Experimental results

compound & method & unit cell \\
\hline
SiO2 (P43212, keatite) & experiment & a = 7.464 Å, c = 8.62 Å \\
AgGaTe2 (I-42d, chalcopyrite) & experiment & a = 6.283 Å, c = 11.94 Å \\
Pb21Sb23S55Cl (dadsonite) & experiment & a = 19.041 Å, b = 8.226 Å, c = 17.327 Å \\
Ca2.2Na0.7K0.3Al5.5Si18.6O48(H2O)14.5 (epistilbite, natural mineral, Elba) & experiment & a = 9.088 Å, b = 17.741 Å, c = 10.225 Å \\
KCa2Be2.3Al0.7Si12O29.7(OH)0.3(H2O)0.7 (P6/mcc, milarite, natural mineral) & experiment & a = 10.4 Å, c = 13.8 Å \\
Al4(OH)10(SO4)(H2O)4 (felsöbányaite) & experiment & a = 13.026 Å, b = 10.015 Å, c = 11.115 Å \\
Al2.9Si3.1N5.1O2.9 (β) & experiment & a = 7.668 Å, c = 2.966 Å \\
Ti3AlC2 (P63/mmc, powder, 312 MAX) & experiment & c = 18.62 Å \\